Reported measurements

Si (2p3/2, C 1s reference 284.6 eV, for Si) by measurement -> core-level binding energy 99.1 eV
I (3d3/2, C 1s at 284.5 eV, for I) by measurement -> core-level binding energy 630.8 eV
TaC0.92 (disordered, 4f5/2, for Ta) by measurement -> core-level binding energy 25.3 eV
CuO (film, 2p3/2, surface layer, annealed at 673 K, for Cu) by measurement -> core-level binding energy 933.7 eV
CdO (1s, C 1s = 284.6 eV reference, for O) by measurement -> core-level binding energy 528.6 eV
Ca (2p3/2, for Ca) by measurement -> core-level binding energy 345.9 eV
SiO2 (amorphous, film, Si 2p, thermal wet oxide on Si(111), for Si) by measurement -> core-level binding energy 103.7 eV
Au (4p3/2, median of many spectrometers, for Au) by measurement -> core-level binding energy 546.4 eV
Co3O4 (film, for Co) by measurement -> core-level binding energy 780.2 eV
NaI (2p, relative to conduction band bottom, for Na) by measurement -> core-level binding energy 32.2 eV
BiF3 (4f7/2, for Bi) by measurement -> core-level binding energy 161 eV
Fe3O4 (3s, peak maximum of mixed Fe2+ and Fe3+, for Fe) by measurement -> core-level binding energy 93.6 eV
PbSO4 (4f7/2, for Pb) by measurement -> core-level binding energy 140 eV
ZnSO4(H2O)7 (2p3/2, for Zn) by measurement -> core-level binding energy 1021.5 eV
Mn3O4 (2p3/2, for Mn) by measurement -> core-level binding energy 641 eV
Pb2P2S6 (4f7/2, C 1s at 285.0 eV, for Pb) by measurement -> core-level binding energy 138.2 eV
Am(OH)3 (4f7/2, for Am) by measurement -> core-level binding energy 449.3 eV
LiBr (2p3/2, for Br) by measurement -> core-level binding energy 1548.8 eV
HfO2 (film, Hf 4f7/2, for Hf) by measurement -> core-level binding energy 17.2 eV
Sb2O3 (3d5/2, for Sb) by measurement -> core-level binding energy 530.1 eV
NaCl (2s, on free-atom (vacuum level) scale, for Cl) by measurement -> core-level binding energy 275 eV
Pb (4d3/2, for Pb) by measurement -> core-level binding energy 434.5 eV
SmFeO3 (powder, orthorhombic perovskite, 2p1/2, for Fe) by measurement -> core-level binding energy 723.4 eV
Ca (2s, relative to Fermi level, for Ca) by measurement -> core-level binding energy 438.7 eV